Measured properties

SiO2 (quartz) | lab-measured | piezoelectric coefficient e12 -0.18 C/m²